Experimental results

According to lab measurements, LiF (powder, from equation-of-state fit) has a bulk modulus of 66.5 GPa.